Laboratory data

According to lab measurements, NiGa4 (I-43m, D8_2) has a unit cell of a = 8.424 Å.
According to lab measurements, AlPO4 (291 K) has a unit cell of a = 4.942 Å, c = 10.959 Å.